Values from experiment

Hf0.2Zr0.2Ta0.2Nb0.2Ti0.2C (ceramic, load 9.8 N) | lab-measured | microindentation hardness 15 GPa
SiC (ceramic, unreinforced matrix, 100% dense) | lab-measured | microindentation hardness 26 GPa
Mg2Al4Si5O18 (ceramic, α-cordierite, sintered combustion-derived powder, up to 97% dense) | lab-measured | microindentation hardness 8 GPa
Cu (film, electroplated, largest grain size) | lab-measured | microindentation hardness 1 GPa
CdSnAs2 (chalcopyrite) | lab-measured | microindentation hardness 3.95 GPa
GaAs | lab-measured | microindentation hardness 7.21 GPa
TiN (ceramic) | lab-measured | microindentation hardness 19.502 GPa
TiO | lab-measured | microindentation hardness 10 GPa
NbB2 | lab-measured | microindentation hardness 26 GPa
Cu2ZnGeS4 (Pmn21, wurtz-stannite, 300 K) | lab-measured | microindentation hardness 3.4 GPa
Al2O3 (corundum, load 0.98 N, indenter axis at 60 degrees to crystal axis) | lab-measured | microindentation hardness 22.703 GPa
TiC (1503 K) | lab-measured | microindentation hardness 1.6 GPa